Reported measurements

Measurements on GaN (film, Si-implanted at 300 C to about 1e19 cm-3, annealed 1150 C 120 s, sheet value, Hall) yield an electron mobility of 60 cm²/(V s). By experiment, one obtains for NbCoSb (polycrystal, 6.2e+21 carriers per cm³, half-Heusler, n-type, hot pressed at 1050 C, 94% dense, Hall, 298 K) an electron mobility of 3.5 cm²/(V s). By experiment, one obtains for Y0.25Sb1.75Te3 (film, 3.2e+17 carriers per cm³, n-type, sputtered film, Hall) an electron mobility of 15 cm²/(V s). Measurements on ZnSe (F-43m, zinc blende, n-type, purest crystals, maximum value, 70 K) yield an electron mobility of 7000 cm²/(V s). By experiment, one obtains for AlN (film, Si-doped, 3e17 cm-3 Si, on bulk AlN substrate) an electron mobility of 426 cm²/(V s). By experiment, one obtains for Al0.81Ga0.19N (film, 1.5e+19 carriers per cm³, n-type, Si-doped) an electron mobility of 16 cm²/(V s). Measurements on CdTe (F-43m, sphalerite, 298 K) yield an electron mobility of 1200 cm²/(V s). Measurements on In2O3 (film, 4.7e+20 carriers per cm³, undoped, thermally evaporated at 320-350 C, Hall) yield an electron mobility of 70 cm²/(V s). By experiment, one obtains for ZnO (film, 7.6e+20 carriers per cm³, Al-doped, 2.46 at.% Al, pulsed laser deposited, 500 nm thick, Hall) an electron mobility of 32 cm²/(V s). By experiment, one obtains for ZnSe (8e+17 carriers per cm³, n-type, Al-based dopant, degenerate, Hall, 300 K) an electron mobility of 250 cm²/(V s). By experiment, one obtains for GaAs (film, 6.6e+18 carriers per cm³, n-type, Se-doped, regular OMVPE growth, Hall) an electron mobility of 1030 cm²/(V s). Measurements on In0.53Ga0.47As (film, undoped, approximate) yield an electron mobility of 12000 cm²/(V s). By experiment, one obtains for Cd0.9Zn0.1Te (drift) an electron mobility of 918 cm²/(V s). Measurements on Ba8Ga15Si31 (5.6e+20 carriers per cm³, type I clathrate, 298 K) yield an electron mobility of 10 cm²/(V s). By experiment, one obtains for Ga2O3 (β, highest measured value, melt-grown, Hall) an electron mobility of 172 cm²/(V s). By experiment, one obtains for Hg5In2Te8 (sphalerite superlattice, 300 K) an electron mobility of 2000 cm²/(V s). Measurements on InP (film, 3.6e+15 carriers per cm³, n-type epitaxial layer, carriers = net donor density, Hall, 77 K) yield an electron mobility of 53300 cm²/(V s).